Experimental results

Researchers measured Sm2Fe17N3 (rhombohedral) and found that its saturation magnetisation is 1.54 T.
Researchers measured Ni0.96Co0.04 (298 K) and found that its saturation magnetisation is 0.68 T.
When CuFe2O4 (polycrystal, 78 K) is measured, the saturation magnetisation is 0.396 T.
Researchers measured MnBi (quenched high-temperature phase, disordered NiAs type, 298 K) and found that its saturation magnetisation is 0.553 T.
When Co72Fe18B10 (298 K) is measured, the saturation magnetisation is 1.76 T.
Researchers measured MnAl (P4/mmm, film, L1_0, 10-130 nm film on TiN underlayer) and found that its saturation magnetisation is 0.314 T.
Researchers measured Sm(Fe0.9Co0.1)11Ti (I4/mmm, ThMn12 type) and found that its saturation magnetisation is 1.35 T.
Researchers measured Fe2O3 (maghemite (γ), bulk) and found that its saturation magnetisation is 0.489 T.